Task: give the experimental result for Nd2(WO4)3.
Answer: standard entropy 393 J/(mol K)

Task: give the experimental result for MgCO3 (magnesite, 298 K).
Answer: standard entropy 66 J/(mol K)

Q: What standard entropy has been measured for NiFe2O4 (298 K)?
A: 126 J/(mol K).

Q: What standard entropy has been measured for Na2B4O7(H2O)10 (borax, 298 K)?
A: 586 J/(mol K).

Task: give the experimental result for V3Si (cubic, 298 K).
Answer: standard entropy 98 J/(mol K)

Task: give the experimental result for GaAs (298 K).
Answer: standard entropy 64 J/(mol K)

Task: give the experimental result for CuSeO3 (Pbca, orthorhombic, 298 K).
Answer: standard entropy 104 J/(mol K)

Task: give the experimental result for As2O3.
Answer: standard entropy 107 J/(mol K)

Q: What standard entropy has been measured for Ni (fcc, 298 K)?
A: 30 J/(mol K).

Task: give the experimental result for Mo2S3 (P21/m, 298 K).
Answer: standard entropy 117 J/(mol K)

Task: give the experimental result for Fe3C (Pnma, cementite, 298 K).
Answer: standard entropy 101 J/(mol K)

Task: give the experimental result for Sr5Nb4O15 (298.15 K).
Answer: standard entropy 524 J/(mol K)

Q: What standard entropy has been measured for MgO (298.15 K)?
A: 27 J/(mol K).

Q: What standard entropy has been measured for TiO2 (I41/amd, anatase, 298.15 K)?
A: 50 J/(mol K).

Q: What standard entropy has been measured for CaSO4 (298.15 K)?
A: 107 J/(mol K).

Q: What standard entropy has been measured for Sr (Fm-3m, fcc, 298 K)?
A: 52 J/(mol K).